{"formula": "Tm0.9La0.1Al2 (short-range antiferromagnetic correlations between 2 and 9 K)", "source": "measured", "magnetic order": "ferromagnetic"}
{"formula": "DyMnO3 (orthorhombic)", "source": "measured", "magnetic order": "antiferromagnetic"}
{"formula": "Fe0.26NbSe2", "source": "measured", "magnetic order": "antiferromagnetic"}
{"formula": "UO2 (3k noncollinear, moments along <111>)", "source": "measured", "magnetic order": "antiferromagnetic"}
{"formula": "Cr2F5 (weak canting)", "source": "measured", "magnetic order": "antiferromagnetic"}
{"formula": "EuFe2P2 (Eu sublattice; Fe carries no order of its own)", "source": "measured", "magnetic order": "ferromagnetic"}